compound	optical gap (measured) [eV]
MoO3 (film, hexagonal h-MoO3, indirect, grown on wood at pH 2.0, UV-vis Tauc plot)	2.85
C60 (film, fullerite, onset in energy-loss spectrum, transmission EELS)	1.9
Cs2Cd3Te4 (direct allowed, extrapolated from alpha^2 plot, optical absorption)	2.45
HfO2 (amorphous, film, ion-beam sputtered, annealed in air at 250 C, transmittance and reflectance fit)	5.15
CdO (polycrystal, indirect, degenerate n-type, annealed at 1000 C, Burstein shifted, photocurrent spectroscopy)	1.1
Zn0.94Fe0.06O (direct, UV-vis absorption)	2.86
Ta2O5 (amorphous, film, on glass, optical transmittance spectrum)	4.2
Si (amorphous, film, hydrogenated (a-Si:H), approximate)	1.7